Reported measurements

- Ag (sublimation energy): cohesive energy (experimental) 2.9 eV per atom
- Ni (heat of sublimation): cohesive energy (experimental) 4.41 eV per atom
- Pu (monoclinic): cohesive energy (experimental) 3.6 eV per atom
- I (heat of sublimation): cohesive energy (experimental) 1.11 eV per atom
- Pt (Fm-3m, fcc): cohesive energy (experimental) 5.84 eV per atom
- Pt (sublimation energy): cohesive energy (experimental) 5.6 eV per atom
- NaI: cohesive energy (experimental) 2.6 eV per atom
- V (heat of sublimation at 300 K, 300 K): cohesive energy (experimental) 5.33 eV per atom
- I (standard enthalpy of atomization at 298 K, 298 K): cohesive energy (experimental) 1.11 eV per atom
- I (enthalpy of formation of gaseous atoms at 298 K, 298 K): cohesive energy (experimental) 1.107 eV per atom
- Er: cohesive energy (experimental) 3.3 eV per atom
- Al (sublimation energy): cohesive energy (experimental) 3.4 eV per atom
- Rh: cohesive energy (experimental) 5.753 eV per atom
- Re2O7 (rhombic, 0 K): cohesive energy (experimental) 5.2299 eV per atom
- ZrN (cubic, atomization energy from thermochemical data at 298 K, 298 K): cohesive energy (experimental) 7.51 eV per atom
- WO2: cohesive energy (experimental) 6.71 eV per atom
- Zr (P63/mmc, α, hcp): cohesive energy (experimental) 6.32 eV per atom
- MnI2: cohesive energy (experimental) 2.64 eV per atom
- NaCl: cohesive energy (experimental) 3.2 eV per atom
- Rb: cohesive energy (experimental) 0.89 eV per atom
- Ta (sublimation enthalpy to monatomic gas, 298 K): cohesive energy (experimental) 8.67 eV per atom
- Mg (hcp, heat of sublimation at 25 C, 298 K): cohesive energy (experimental) 1.5177 eV per atom
- Cs2Se: cohesive energy (experimental) 2.85 eV per atom
- PdCl2: cohesive energy (experimental) 2.83 eV per atom